Experimental results

compound & method & Young's modulus [GPa] \\
\hline
Mg (hexagonal) & experiment & 47 \\
Lu2O3 (ceramic) & experiment & 200 \\
Mg65Cu25Y10 (amorphous) & experiment & 50 \\
Si3B3N7C5 (amorphous, polymer-derived, bulk density 1.93 g/cm3) & experiment & 91 \\
W (bcc, 298 K) & experiment & 416 \\
ZnSe (polycrystal, CVD material) & experiment & 70 \\
PbF2 & experiment & 60 \\
ZrB2 (ceramic, extrapolated to zero porosity, 298 K) & experiment & 524 \\
Fe (isotropic) & experiment & 208 \\
Al2O3 (1073 K) & experiment & 353 \\
Sc & experiment & 81 \\
Mg (static, 99.80% purity, 293 K) & experiment & 43 \\
SiC (ceramic) & experiment & 379 \\
BeO (ceramic, sintered) & experiment & 310 \\
Ge & experiment & 132 \\
SrTiO3 & experiment & 267 \\